Reported measurements

BaFeO2.925 (12H layered hexagonal) | experimental | unit cell a = 5.691 Å, c = 27.974 Å
Ag0.87K0.13SbO3 (R-3, powder, ilmenite) | experimental | unit cell a = 5.323 Å, c = 16.698 Å
Cr2Ta (Fd-3m, C15 Cu2Mg type, low-temperature phase) | experimental | unit cell a = 6.961 Å
Nd1.85Ce0.15CuO4 (tetragonal, x about 0.15) | experimental | unit cell a = 3.947 Å, c = 12.078 Å